Some typical values of the forbidden gap are 0.25 eV for Tl2SnTe5, 0 eV for ThTl3, 0 eV for LaTl3, 1.5 eV for dithallium pentasulfide, 1.93 eV for thallium gallium diselenide (TlGaSe2) and 2.68 eV for thallium bromide.